Experimental results

Measurements on Hg0.7Cd0.3Te (approximate; plasma oxide layer at interface, as-deposited Au, with Au, 77 K) yield a Schottky barrier for holes of 0.1 eV. Measurements on InAs ((110) face, p-type, atomically clean or etched surface, with Al, 80 K) yield a Schottky barrier for holes of 0.38 eV. Measurements on Si (p-type, with Au) yield a Schottky barrier for holes of 0.25 eV. Measurements on GaN (p-type, with Au) yield a Schottky barrier for holes of 2.38 eV.